Experiment gives ZnS (hexagonal, 298 K) an elastic constant C12 of 60.15 GPa. Experiments find that RbGa(SO4)2(H2O)12 (alum) has an elastic constant C12 of 9.96 GPa.